Researchers measured Mn2O3 (chemisorption, low coverage, surface pre-oxidized in oxygen, for O2, 298 K) and found that its heat of adsorption is 24 kcal/mol.

Researchers measured C (powder, uncoated graphitized carbon, low coverage, for benzene, 373 to 423 K) and found that its heat of adsorption is 9.8 kcal/mol.